Q: What Seebeck coefficient has been measured for Al69.7Ni20.3Co10 (decagonal quasicrystal, in quasiperiodic plane, in the basal plane, 298 K)?
A: 4 μV/K.

Q: What Seebeck coefficient has been measured for CdSb (film, 5e+15 carriers per cm³, undoped p-type, melt-grown foil)?
A: 800 μV/K.

Q: What Seebeck coefficient has been measured for WTe2 (Pmn21, polycrystal, orthorhombic)?
A: -10 μV/K.

Q: What Seebeck coefficient has been measured for Bi2Te3 (film, 2.7e+19 carriers per cm³, n-type, in film plane, mixed (00l) + (1011) orientation, 298 K)?
A: -153 μV/K.